As measured, MgO (fcc) is found to have a heat of fusion of 77.4 kJ/mol.
FeSi (P213) was studied experimentally, and its heat of fusion equals 70.5 kJ/mol.
Na2SO4 was studied experimentally, and its heat of fusion equals 23 kJ/mol.
As measured, AlBr3 (monoclinic) is found to have a heat of fusion of 11.3 kJ/mol.
As measured, WCl5 (difference of vaporisation and sublimation enthalpies, uncertainty 4.2) is found to have a heat of fusion of 20.573 kJ/mol.
SiCl4 was studied experimentally, and its heat of fusion equals 7.6 kJ/mol.
As measured, UO2 (uraninite) is found to have a heat of fusion of 70 kJ/mol.
As measured, Ag2SO4 (P63mc, high-temperature hexagonal) is found to have a heat of fusion of 17.9 kJ/mol.
TiO2 (P42/mnm, rutile) was studied experimentally, and its heat of fusion equals 64.9 kJ/mol.
Zn (hexagonal) was studied experimentally, and its heat of fusion equals 7.4 kJ/mol.
As measured, Ce is found to have a heat of fusion of 5.23 kJ/mol.
Re (P63/mmc, hcp) was studied experimentally, and its heat of fusion equals 34.075 kJ/mol.
As measured, Tl4PbTe3 is found to have a heat of fusion of 81 kJ/mol.
As measured, Tl (cubic) is found to have a heat of fusion of 4.08 kJ/mol.
FeSi was studied experimentally, and its heat of fusion equals 69 kJ/mol.
As measured, WOF4 is found to have a heat of fusion of 5 kJ/mol.
As measured, KF is found to have a heat of fusion of 28.24 kJ/mol.
AgI was studied experimentally, and its heat of fusion equals 9.41 kJ/mol.
As measured, COS is found to have a heat of fusion of 4.727 kJ/mol.
As measured, PuCl3 is found to have a heat of fusion of 56 kJ/mol.
H2O (ice Ih) was studied experimentally, and its heat of fusion equals 5.7 kJ/mol.
As measured, Cd (hexagonal) is found to have a heat of fusion of 6.19 kJ/mol.
As measured, NpCl4 is found to have a heat of fusion of 66.1 kJ/mol.
As measured, Mg is found to have a heat of fusion of 8.954 kJ/mol.
As measured, CaB4O7 is found to have a heat of fusion of 113.4 kJ/mol.
Fe2SiO4 (fayalite) was studied experimentally, and its heat of fusion equals 92.173 kJ/mol.
Si was studied experimentally, and its heat of fusion equals 50.2 kJ/mol.
As measured, Sb is found to have a heat of fusion of 19.83 kJ/mol.
As measured, Sn is found to have a heat of fusion of 6.98 kJ/mol.
As measured, KOH is found to have a heat of fusion of 8.577 kJ/mol.
CO2 (solid) was studied experimentally, and its heat of fusion equals 8.004 kJ/mol.
As measured, Ru is found to have a heat of fusion of 38.59 kJ/mol.